Measured properties

compound	hole mobility (experimental) [cm²/(V s)]
ZnSe (F-43m, zincblende, intrinsic, 300 K)	28